Values from experiment

formula	saturation magnetostriction (experimental) [10⁻⁶]
Fe (Im-3m, bcc, along [100])	21
Co0.7Fe0.3 (bulk, peak near this composition)	90
Fe0.651Ni0.349 (polycrystal, fcc, 36 wt% Ni, 293 K)	20
CrO2 (powder)	1